Reported measurements

formula & method & formation enthalpy [kJ/mol] \\
\hline
Li2Se2O5 (298 K) & experiment & -1310 \\
Ba(ClO2)2 (298.15 K) & experiment & -662 \\
AlN & experiment & -336 \\
GaI3 (orthorhombic, 298 K) & experiment & -239 \\